{"formula": "V8C7 (P4132)", "source": "experimental", "unit cell": "a = 8.335 Å"}
{"formula": "La0.4Y0.6TiO3 (powder, orthorhombic perovskite, 298 K)", "source": "experimental", "unit cell": "a = 5.462 Å, b = 5.671 Å, c = 7.736 Å"}
{"formula": "Na6Si2Te6 (monoclinic)", "source": "experimental", "unit cell": "a = 8.786 Å, b = 12.78 Å, c = 8.864 Å"}
{"formula": "LaAlO3 (perovskite, distorted perovskite, multiple cell)", "source": "experimental", "unit cell": "a = 7.58 Å, b = 7.58 Å, c = 7.58 Å"}
{"formula": "Ti0.581Al0.419 (P63/mmc, A3 (hcp), solid solubility limit)", "source": "experimental", "unit cell": "c = 4.67 Å"}
{"formula": "CaMg(CO3)2 (R-3, dolomite, natural, Ca1.001Mg0.986Fe0.010Mn0.002)", "source": "experimental", "unit cell": "a = 4.804 Å, c = 16.006 Å"}
{"formula": "Mg0.9Al0.2Si0.9O3 (perovskite)", "source": "experimental", "unit cell": "c = 6.934 Å"}
{"formula": "La2SrAl2O7 (I4/mmm, Ruddlesden-Popper n=2)", "source": "experimental", "unit cell": "a = 3.771 Å, c = 20.197 Å"}
{"formula": "Ca2SnAl2Si6O18(OH)2(H2O)2 (eakerite)", "source": "experimental", "unit cell": "a = 15.829 Å, b = 7.721 Å, c = 7.438 Å"}
{"formula": "GaAs (Ga-rich crystal, 300 K)", "source": "experimental", "unit cell": "a = 5.653 Å"}
{"formula": "UO3 (P-3m1, α)", "source": "experimental", "unit cell": "a = 3.979 Å, c = 4.176 Å"}
{"formula": "(NH4)2PbFe(NO2)6 (J2_1 or related)", "source": "experimental", "unit cell": "a = 10.39 Å"}